Measured properties

formula, source, melting point [°C]
AsCl3, experimental, -20
F2O (solid), experimental, -224
"AlCl3 (sublimes at 183 C, so melts under own vapour pressure)", experimental, 190
Na2BaB2O5 (congruent), experimental, 846
Si3H8, experimental, -115
Mn, experimental, 1240
KClO4, experimental, 610
HfB2, experimental, 3260